Experimental results

Q: What bond length has been measured for Li3ErBr6 (for Er-Br)?
A: 2.8 Å.

Q: What bond length has been measured for CsVBr3 (CsNiCl3 type, intrachain metal-metal distance, for V-V)?
A: 3.2 Å.

Q: What bond length has been measured for Eu3SiO5 (Sr3SiO5 type, mean over 8-coordinated Eu site, for Eu-O)?
A: 2.6 Å.

Q: What bond length has been measured for Li (for Li-Li, 78 K)?
A: 3 Å.

Q: What bond length has been measured for Zn2P2O7 (C2/c, α, to bridging oxygen, first (skew) anion, for P-O, 298 K)?
A: 1.6 Å.

Q: What bond length has been measured for CsHSO4 (P21/m, shortest S-O, O not bonded to H, for S-O)?
A: 1.4 Å.

Q: What bond length has been measured for TaS3 (P21/m, monoclinic, Ta III-S(9), triangular base, for Ta-S)?
A: 2.5 Å.

Q: What bond length has been measured for LiF (Fm-3m, NaCl type (B1), for Li-F)?
A: 2 Å.

Q: What bond length has been measured for Y3Al5O12 (Ia-3d, garnet, longer four of eight Y-O bonds, for Y-O)?
A: 2.4 Å.

Task: give the experimental result for BiSe (P-3m1, trigonal, shortest of several Bi-Se distances, for Bi-Se).
Answer: bond length 2.9 Å

Task: give the experimental result for RbH2PO4 (for O-H).
Answer: bond length 1.1 Å

Task: give the experimental result for SrSO4 (Pnma, celestite, mean of 10 distances, for Sr-O).
Answer: bond length 2.7 Å

Q: What bond length has been measured for GaP (for Ga-P)?
A: 2.4 Å.

Q: What bond length has been measured for Se (trigonal (grey), for Se-Se)?
A: 2.4 Å.

Q: What bond length has been measured for (Na2O)1.29(Al2O3)11 (P63/mmc, beta alumina, mean, octahedral Al(1) site, for Al-O)?
A: 1.9 Å.

Task: give the experimental result for Ca3Cr2Si3O12 (Ia-3d, garnet, X site, shorter of two sets of four, for Ca-O).
Answer: bond length 2.4 Å

Q: What bond length has been measured for Al2SiO5 (P-1, kyanite, mean over six-coordinated Al3 site, for Al-O)?
A: 1.9 Å.

Q: What bond length has been measured for Ni50Nb50 (amorphous, for Ni-Nb)?
A: 2.6 Å.

Task: give the experimental result for FeP (MnP type, for Fe-P).
Answer: bond length 2.3 Å

Task: give the experimental result for CaAl2SiO6 (C2/c, Ca-Tschermaks, C-centered clinopyroxene, mean of 8, M2 site, for Ca-O).
Answer: bond length 2.5 Å

Q: What bond length has been measured for Cu7S4 (anilite, Cu(3) site, shortest, for Cu-S)?
A: 2.3 Å.

Task: give the experimental result for CsCaF3 (Pm-3m, perovskite, for Ca-F).
Answer: bond length 2.3 Å

Task: give the experimental result for Na4FeO4 (average over distorted FeO4 tetrahedron, for Fe-O).
Answer: bond length 1.8 Å

Task: give the experimental result for CrCl2 (four short bonds of distorted octahedron, for Cr-Cl).
Answer: bond length 2.4 Å

Q: What bond length has been measured for Li3N (Li3N type, hP4, for Li-N)?
A: 1.9 Å.

Q: What bond length has been measured for YbB6 (Pm-3m, CaB6 type, for Yb-B)?
A: 3 Å.

Q: What bond length has been measured for Y0.6Pr0.4Ba2Cu3O7 (orthorhombic, Cu(2)-O(2) bond, for Cu-O)?
A: 1.9 Å.

Q: What bond length has been measured for PrO2 (Fm-3m, fluorite, eight equal distances, for Pr-O)?
A: 2.3 Å.

Q: What bond length has been measured for ZnO (P63mc, zincite, the three equal bonds of four, for Zn-O)?
A: 2 Å.

Q: What bond length has been measured for As2O3 (As3+, three equal distances, for As-O)?
A: 1.8 Å.

Task: give the experimental result for Al0.015V0.985O2 (P42/mnm, R (rutile), along chain, for V-V).
Answer: bond length 2.9 Å

Task: give the experimental result for TbFeO3 (Pnma, shortest of three Fe-O distances, for Fe-O).
Answer: bond length 2 Å